Values from experiment

By experiment, one obtains for ZnSnP2 (I-42d, chalcopyrite, conduction minimum at Gamma) a band gap of 1.66 eV.

By experiment, one obtains for Cu2ZnSiS4 (orthorhombic) a band gap of 3.04 eV.

By experiment, one obtains for Ga0.513In0.487P (film, PL peak energy, partially ordered, grown on (001) GaAs, composition from Raman, photoluminescence peak, 298 K) a band gap of 1.81 eV.

By experiment, one obtains for Al0.44Ga0.56N (film, direct, extrapolated from squared intensity onset, EELS) a band gap of 4.79 eV.